Eg(Ag₂BaSnSe₄) = 1.42 eV.

AgTe₃ is metallic, so its band gap is 0 eV.